Values from experiment

Experiment gives LiFe2F6 (tri-rutile, Fe3+ site, for Fe, 4.2 K) a hyperfine field of 59.5 T. Experiments find that Y2Fe14B (8j2 site, for Fe, 4.2 K) has a hyperfine field of 38.1 T. Experiments find that Ni (at dilute implanted Tm impurity, non-substitutional site, extrapolated to 0 K, for Tm) has a hyperfine field of 627 T. Experiment gives Fe0.55Mn0.45 (powder, fcc, mean of field distribution, disordered quenched alloy, nominal composition, for Fe, 298 K) a hyperfine field of 2.804 T. Experiments find that Fe2O3 (γ, one of two Fe sites, lower isomer shift, for Fe, 300 K) has a hyperfine field of 48.8 T. Experiment gives Fe (Fe0 component in multiphase silicide sample, for Fe) a hyperfine field of 33.8 T. Experiments find that Fe34.4Ni65.6 (fcc, for Fe, 88 K) has a hyperfine field of 30 T. Experiment gives KFeF3 (stress-free, for Fe, 77 K) a hyperfine field of 17.2 T. Experiment gives YCoFe3B (6i site, for Fe, 78 K) a hyperfine field of 18.48 T. Experiments find that Fe0.89S (pyrrhotite, octahedral Fe2+, 23% component, for Fe, 285 K) has a hyperfine field of 23.1 T. Experiments find that Ca2AlFeO5 (powder, brownmillerite, magnetic site 1 (larger field), for Fe, 298 K) has a hyperfine field of 44.5 T. Experiment gives EuRu4P12 (filled skutterudite, Eu2+(B) site, for Eu, 4.2 K) a hyperfine field of 39.8 T.